composition & method & Vickers hardness [kgf/mm²] \\
\hline
Zr0.92Ho0.08O1.96 (polycrystal, tetragonal, arc-melted, 50 g load, nominal composition) & experiment & 1700 \\
SiC (ceramic, engineering ceramic) & experiment & 2200 \\